Band gap
- Ge₁₀Rh₄Y₅: 0 eV
- YAl₂Si₂: 0 eV